Reported measurements

composition & method & hole mobility [cm²/(V s)] \\
\hline
SnSe (polycrystal, 4.3e+15 carriers per cm³, undoped, ball-milled 5 h, sintered 1 h, Hall) & experiment & 4.76 \\
GaSb (drift, 300 K) & experiment & 850 \\